Experimental results

composition, source, Schottky barrier for holes [eV]
"GaAs (interface Fermi level above valence band maximum, with Au)", experimental, 0.52
"C (Fd-3m, film, (100) face, diamond, B-doped about 1e17 cm-3, with Ag, 298 to 973 K)", experimental, 1.65
"Ge ((100) face, effective barrier, P implanted after germanidation, segregated at interface by 500 C anneal, with NiGe, 298 K)", experimental, 0.56
"GaN (p-type, chemically cleaned, air-exposed, with Ti)", experimental, 2.3
"SiC (P63mc, (0001) face, 4H, p-type, contact annealed at 300 C, ideality factor 1.08, with Ni)", experimental, 1.35
HgI2 (with Pd), experimental, 1.1
"Si (p-type, with Ni)", experimental, 0.46
"Si (p-type, (111) and (100) faces, with Ag)", experimental, 0.47
"ZrO2 ((001) face, yttria-stabilised substrate, no interlayer, with Ni)", experimental, 2.6
"Si (p-type, with WSi2)", experimental, 0.44
"SiC ((0001) face, 6H, p-type, not corrected for image-force lowering, with Au)", experimental, 1.45
"Si ((111) face, p-type, type A epitaxial interface, 7-fold coordinated, with NiSi2)", experimental, 0.47
"GaAs ((110) face, p-type, atomically clean surface, with Al, 77 K)", experimental, 0.61
Si (with Au), experimental, 0.32
"SiC (P63mc, 4H, p-type, before anneal, with Ni)", experimental, 1.31
"Si ((111) face, epitaxial, 7-fold type A interface, with NiSi2)", experimental, 0.47
"GaAs (p-type, with Ag, 300 K)", experimental, 0.63
"AlAs (excess group-V element expected at interface, with Au)", experimental, 0.9
"InP ((100) face, p-type, chemically etched surface, with Ni, 300 K)", experimental, 0.9
CdTe (with Ti), experimental, 1.15
"Si (p-type, amorphous alloy contact, as-sputtered, with Mo30Ni70)", experimental, 0.47
"Si (p-type, with PtSi)", experimental, 0.25
"GaAs ((110) face, in situ cleaved, p-type, with Al)", experimental, 0.6
"C (Fd-3m, (100) face, diamond, clean surface, with Zr)", experimental, 0.7